For Al₂Sc, the band gap is zero.

The band gap of CuScO₂ is around 3.5 eV.